Experiments find that Ce2Ni3Ge5 (upper of two successive magnetic transitions) has a Néel temperature of 4.8 K.

Experiment gives CeRh2Si2 a Néel temperature of 36.5 K.

Experiments find that CsMn0.96Co0.04Cl3(H2O)2 has a Néel temperature of 4.71 K.

Experiment gives UN (polycrystal, plasma-melted, about 800 ppm oxygen) a Néel temperature of 50.1 K.